{"formula": "Cu0.8Zn0.2 (α, chemical interdiffusion coefficient, for Zn)", "source": "measured", "activation energy of diffusion [kJ/mol]": 153}
{"formula": "Zr (α, for N, 923 to 1123 K)", "source": "measured", "activation energy of diffusion [kJ/mol]": 226}
{"formula": "Fe (Im-3m, α (bcc), for H)", "source": "measured", "activation energy of diffusion [kJ/mol]": 6.9}
{"formula": "Ba2YCu3O7 (chemical diffusion, approximate value, oxygen-deficient Ba2YCu3O7-x, same for x = 0.063 to 0.77, for O, 698 to 1173 K)", "source": "measured", "activation energy of diffusion [kJ/mol]": 115}
{"formula": "NaCl (for Au)", "source": "measured", "activation energy of diffusion [kJ/mol]": 103}
{"formula": "Cu (for Cr, 999 to 1338 K)", "source": "measured", "activation energy of diffusion [kJ/mol]": 195}
{"formula": "SiO2 (β-quartz, wet conditions, oxygen transported as water, for O)", "source": "measured", "activation energy of diffusion [kJ/mol]": 129}
{"formula": "Pd (low hydrogen concentration, for D)", "source": "measured", "activation energy of diffusion [kJ/mol]": 20}
{"formula": "Zr (polycrystal, chemical diffusion, 0-5 at.% Sn, for Sn, 1605 to 1970 K)", "source": "measured", "activation energy of diffusion [kJ/mol]": 212}
{"formula": "Fe0.5Ni0.5 (polycrystal, chemical interdiffusion coefficient, for Ni, 1193 to 1573 K)", "source": "measured", "activation energy of diffusion [kJ/mol]": 255}
{"formula": "Ag (Fm-3m, fcc, for H)", "source": "measured", "activation energy of diffusion [kJ/mol]": 31}
{"formula": "Al2O3 (lattice diffusion, for Cr)", "source": "measured", "activation energy of diffusion [kJ/mol]": 306}